Task: give the experimental result for PuC.
Answer: density 13.52 g/cm³